Measured properties

composition	bond length (experimental) [Å]
ICl3 (bridging bond in planar I2Cl6 dimer, for I-Cl)	2.68
P (black phosphorus (oC8), for P-P)	2.22